Measured properties

Researchers measured KF and found that its exciton binding energy is 0.9 eV. Researchers measured CuAlS2 (A exciton) and found that its exciton binding energy is 0.032 eV. When Ne (solid, n=1 bulk exciton, J=3/2, gap minus n=1 energy) is measured, the exciton binding energy is 4.22 eV. When CuCl is measured, the exciton binding energy is 0.1888 eV. When Xe (fcc, Wannier series Rydberg from n>1 states; n=1 exciton deviates) is measured, the exciton binding energy is 1.02 eV. Researchers measured Ar (solid, depends on the exciton model applied) and found that its exciton binding energy is 2.36 eV. When CdSe (P63mc, wurtzite, B exciton) is measured, the exciton binding energy is 0.0167 eV. Researchers measured CaF2 (from exciton peak to conduction band bottom, spectra accuracy about 0.6 eV) and found that its exciton binding energy is 1 eV. Researchers measured CdS (P63mc, wurtzite, B exciton, low temperature) and found that its exciton binding energy is 0.0295 eV. Researchers measured NaBr (78 K) and found that its exciton binding energy is 0.45 eV. When NaF is measured, the exciton binding energy is 0.8 eV. When MoSe2 (monolayer) is measured, the exciton binding energy is 0.55 eV. When KF (Frenkel exciton, gap minus lowest exciton energy) is measured, the exciton binding energy is 0.9 eV. When AgCl (direct exciton, from absorption line-shape analysis, 4.2 K) is measured, the exciton binding energy is 0.33 eV. Researchers measured MoS2 (monolayer, A exciton 1s, lowest of reported values, varies with sample and method) and found that its exciton binding energy is 0.22 eV. Researchers measured BN (hexagonal) and found that its exciton binding energy is 0.149 eV. Researchers measured Kr (solid, Frenkel exciton ground state, gap minus absorption line, 20 K) and found that its exciton binding energy is 1.5 eV.